Experimental results

Experiments find that Si (n-type, doping below 1e17 cm-3, with MoSi2) has a Schottky barrier for electrons of 0.55 eV.
Experiments find that ZnSe (n-type, with Al, 300 K) has a Schottky barrier for electrons of 0.74 eV.